When Al2I6 is measured, the heat of fusion is 33.3 kJ/mol. When CaCl2 (1055 K) is measured, the heat of fusion is 28.37 kJ/mol. When Al is measured, the heat of fusion is 10.75 kJ/mol. When Cu (Fm-3m, fcc) is measured, the heat of fusion is 13.02 kJ/mol. Researchers measured N2O (solid) and found that its heat of fusion is 6.527 kJ/mol. Researchers measured Pb and found that its heat of fusion is 4.858 kJ/mol. When Gd is measured, the heat of fusion is 9.67 kJ/mol. When Cs3NdI6 is measured, the heat of fusion is 47.7 kJ/mol. Researchers measured H2SO4(H2O)2 and found that its heat of fusion is 18.24 kJ/mol. When HgCl2 is measured, the heat of fusion is 19.2 kJ/mol. Researchers measured S (monoclinic) and found that its heat of fusion is 1.718 kJ/mol. When VO2 (B (high-temperature)) is measured, the heat of fusion is 56.9 kJ/mol. Researchers measured Cd and found that its heat of fusion is 5.78 kJ/mol. Researchers measured LiNO3 and found that its heat of fusion is 25.9 kJ/mol. Researchers measured PbCl2 and found that its heat of fusion is 21.88 kJ/mol. Researchers measured H3PO2 and found that its heat of fusion is 9.7 kJ/mol. Researchers measured Mg(PO3)2 and found that its heat of fusion is 80.58 kJ/mol. When MgO is measured, the heat of fusion is 77.5 kJ/mol. When Li2SO4 is measured, the heat of fusion is 7.3 kJ/mol. Researchers measured AgCl and found that its heat of fusion is 12.73 kJ/mol. Researchers measured BaCl2 and found that its heat of fusion is 17 kJ/mol. Researchers measured GaP and found that its heat of fusion is 117.6 kJ/mol. When As2O3 is measured, the heat of fusion is 16.73 kJ/mol. When GdF3 (hexagonal) is measured, the heat of fusion is 52.4 kJ/mol.